In the laboratory, GaSb (at 1800 nm, 300 K) shows a refractive index of 3.82.

According to lab measurements, Ca2SiO4 (at 589 nm, α, middle principal value) has a refractive index of 1.724.

In the laboratory, (NH4)9(WO3)5F9 (at 589 nm, greatest principal value) shows a refractive index of 1.846.

In the laboratory, InBO3 (at 589 nm, middle principal value) shows a refractive index of 1.878.

In the laboratory, GaAs (at 632 nm, 298 K) shows a refractive index of 3.8.

In the laboratory, ZnSe (at 336467 nm, at 891 GHz, 298 K) shows a refractive index of 3.1246.

In the laboratory, Al2O3 (R-3c, at 3000 nm, sapphire) shows a refractive index of 1.713.

According to lab measurements, Au ((110) face, at 563.5 nm, electropolished) has a refractive index of 0.24.